Measured properties

[lab-measured] Ni2MnGa: Curie temperature = 379 K
[lab-measured] Y2Co6.8Fe10.2: Curie temperature = 915 K
[lab-measured] NpNi2: Curie temperature = 32 K
[lab-measured] NpN (NaCl type): Curie temperature = 87 K
[lab-measured] Fe2VO4 (Fd-3m, spinel): Curie temperature = 458 K
[lab-measured] BaFe12O19 (P63/mmc, M structure (magnetoplumbite)): Curie temperature = 730 K
[lab-measured] La1.37Sr1.63Mn2O7: Curie temperature = 100 K
[lab-measured] NdCoAsO (polycrystal, approximate; paramagnetic to ferromagnetic, becomes antiferromagnetic at lower temperature): Curie temperature = 75 K
[lab-measured] La1.2Sr1.5Ca0.3Mn1.99Cr0.01O7 (3D ferromagnetic ordering): Curie temperature = 84 K
[lab-measured] Dy (hexagonal): Curie temperature = 85 K
[lab-measured] CeCo3H4: Curie temperature = 80 K
[lab-measured] La0.60Eu0.05Ca0.35MnO3: Curie temperature = 228 K
[lab-measured] CrTe2 (P-3m1, monolayer, 1T, MBE-grown): Curie temperature = 200 K
[lab-measured] La0.7Ca0.3MnO3: Curie temperature = 270 K
[lab-measured] Ho2Co7B3: Curie temperature = 350 K
[lab-measured] TlFe4Sb12 (filled skutterudite, approximate): Curie temperature = 80 K